[lab-measured] Si (hole trap in p-type silicon, for Ti): defect level above the valence band = 0.26 eV
[lab-measured] GaAs (acceptor, one of five levels, for Cu): defect level above the valence band = 0.44 eV
[lab-measured] Ge (acceptor, first level, Sb-compensated, for Zn): defect level above the valence band = 0.035 eV
[lab-measured] InP (for Zn): defect level above the valence band = 0.046 eV
[lab-measured] GaN (Mn on Ga site, crystal-field-split d level, for Mn): defect level above the valence band = 1.8 eV
[lab-measured] Si (donor, for V): defect level above the valence band = 0.31 eV
[lab-measured] Ge (deep level of multiply occupiable impurity, for Au): defect level above the valence band = 0.15 eV
[lab-measured] Ge (acceptor, one of two levels, for Cu): defect level above the valence band = 0.53 eV
[lab-measured] GaN (deep acceptor, for C): defect level above the valence band = 0.84 eV
[lab-measured] GaN (shallow acceptor, Ga site, for Mg): defect level above the valence band = 0.2 eV
[lab-measured] InP (acceptor, substitutional, for Co): defect level above the valence band = 0.24 eV
[lab-measured] Si (single donor, hole trap, irradiated p-type, for divacancy): defect level above the valence band = 0.19 eV
[lab-measured] GaN (0/+ level, N site, for C): defect level above the valence band = 0.33 eV
[lab-measured] Ge (double acceptor, first ionization level, for Cr): defect level above the valence band = 0.07 eV
[lab-measured] Ge (acceptor, upper of two levels, for Fe): defect level above the valence band = 0.47 eV
[lab-measured] GaAs (acceptor, optical ionization energy, for Cu): defect level above the valence band = 0.16 eV
[lab-measured] Si (for dislocation): defect level above the valence band = 0.35 eV
[lab-measured] GaAs (F-43m, zincblende, acceptor, for Cu): defect level above the valence band = 0.46 eV
[lab-measured] SiC (P63mc, 6H, acceptor, for Ga): defect level above the valence band = 0.29 eV
[lab-measured] Si (deep level controlling lifetime in n-type, for Pt): defect level above the valence band = 0.42 eV
[lab-measured] Si (+/0 transition, 3 MeV proton irradiated, 500 K anneal, for divacancy): defect level above the valence band = 0.18 eV
[lab-measured] Ge (acceptor, neutral to singly negative (0/-), for Au): defect level above the valence band = 0.16 eV
[lab-measured] Y3Al5O12 (Ia-3d, garnet, deep donor (0/+), Ce3+/Ce4+, Y site, for Ce): defect level above the valence band = 2.4 eV
[lab-measured] GaP (acceptor, for Ni): defect level above the valence band = 0.5 eV
[lab-measured] Si (donor, interstitial-substitutional pair, activation energy, for CrB pair): defect level above the valence band = 0.28 eV
[lab-measured] Ge (shallow acceptor, for Tl): defect level above the valence band = 0.013 eV
[lab-measured] InP (Cu- ion, for Cu): defect level above the valence band = 0.33 eV
[lab-measured] GaAs (H1, irradiation-induced, for As vacancy-As interstitial pair): defect level above the valence band = 0.25 eV
[lab-measured] GaAs (for As vacancy-As interstitial pair): defect level above the valence band = 0.06 eV
[lab-measured] ZrO2 (film, nanocrystalline film, for O vacancy, 298 K): defect level above the valence band = 4.2 eV
[lab-measured] Si (amorphous, film, amorphous, hydrogenated (a-Si:H), acceptor, hydrogenated amorphous silicon, for B): defect level above the valence band = 0.3 eV
[lab-measured] InSb (acceptor, for Fe): defect level above the valence band = 0.013 eV